Values from experiment

AlB12 | measured | density 2.557 g/cm³
Be | measured | density 1.82 g/cm³
Mg3(NH4)2(PO3OH)4(H2O)8 (P-1, hannayite, measured specific gravity) | measured | density 2.03 g/cm³
Hg3Te2UCl6 (monoclinic, calculated from X-ray cell, 153 K) | measured | density 5.929 g/cm³
NiAsS (P213, gersdorffite, 299 K) | measured | density 5.964 g/cm³
Ni18Bi3AsS16 (I4/mmm, arsenohauchecornite) | measured | density 6.52 g/cm³
MgSiO3 (Pnma, orthorhombic perovskite, 298 K) | measured | density 4.108 g/cm³
W5Si3 (P63/mcm, hexagonal, stabilized by carbon) | measured | density 15.4 g/cm³